Measured properties

| formula | unit cell, measured |
|---|---|
| Cu9S5 (R-3m, digenite) | a = 3.92 Å, c = 48 Å |
| Ti (Im-3m, β (bcc), high-temperature phase, above 882 C) | a = 3.307 Å |
| Y3Ga3.6In0.4CrO12 (Ia-3d, garnet) | a = 12.337 Å |
| Ca8Na2P4S2O24F2 (apatite) | a = 9.52 Å, c = 6.9 Å |
| MnGa2Sb2 (orthorhombic, metastable, high-pressure synthesised) | b = 5.968 Å, c = 5.858 Å |
| MnF2 (P42/mnm, rutile, 298 K) | c = 3.309 Å |
| Cu2CoGeSe4 (orthorhombic) | c = 5.501 Å |
| Pb11As17S36 (acentric baumhauerite) | a = 22.8 Å, b = 8.36 Å, c = 7.89 Å |
| Y6Si2.5S14 (Dy6Ge2.5S14 type) | a = 9.75 Å, c = 5.7 Å |
| Hg3O2(SO4) (P3121, schuetteite) | a = 7.044 Å, c = 10 Å |
| FeSe2 (marcasite type) | a = 3.58 Å, b = 4.79 Å |
| CoAg(PO3)3 | a = 13.986 Å, b = 10.772 Å, c = 9.958 Å |